As measured, BN (pyrolytic BN, along a) is found to have a thermal conductivity of 0.5 W/(cm K).
NH4ClO4 (polycrystal, solid, pressed powder, 2.3% porosity, 423.2 K) was studied experimentally, and its thermal conductivity equals 0.00427 W/(cm K).